Laboratory data

[measured] BiMnO3 (distorted perovskite): magnetic order = ferromagnetic
[measured] La0.65Sr0.35MnO3 (powder, perovskite): magnetic order = ferromagnetic
[measured] MnO (rock-salt): magnetic order = antiferromagnetic
[measured] La0.7Ca0.3MnO2.96 (film): magnetic order = ferromagnetic
[measured] CrI3 (rhombohedral, bulk): magnetic order = ferromagnetic
[measured] Ca2FeMoO6 (P21/c): magnetic order = ferrimagnetic
[measured] PrMnO3 (perovskite, canted): magnetic order = antiferromagnetic
[measured] YFe4Al8 (I4/mmm, ThMn12 type): magnetic order = antiferromagnetic
[measured] Mn2FeReO6 (P21/c, double perovskite): magnetic order = ferrimagnetic
[measured] Ba0.15La0.85CoO3: magnetic order = ferromagnetic
[measured] MnAu2 (4.2 K): magnetic order = antiferromagnetic
[measured] FeWO4: magnetic order = antiferromagnetic
[measured] Sc3In (itinerant, Sc-rich): magnetic order = ferromagnetic
[measured] Er (P63/mmc, cph, conical): magnetic order = ferromagnetic
[measured] LiMg0.5Mn1.5O4 (spinel): magnetic order = ferromagnetic
[measured] ErRh4B4 (low-temperature normal state, below reentrant transition): magnetic order = ferromagnetic
[measured] UFe10Si2 (I4/mmm, ThMn12 type): magnetic order = ferromagnetic
[measured] CdCr2S4: magnetic order = ferromagnetic
[measured] Ni0.533Pt0.467 (chemically disordered): magnetic order = ferromagnetic
[measured] Dy (hexagonal, low temperature; spiral antiferromagnetic at higher temperature): magnetic order = ferromagnetic
[measured] Dy3Ru4Al12 (P63/mmc, Gd3Ru4Al12 type, noncollinear): magnetic order = antiferromagnetic
[measured] Sm6Mn23: magnetic order = ferrimagnetic
[measured] Pr0.6Sr0.4MnO3: magnetic order = ferromagnetic
[measured] Fe0.9Mn0.1 (polycrystal, bcc, as-made melt-spun ribbon, nanocrystalline): magnetic order = ferromagnetic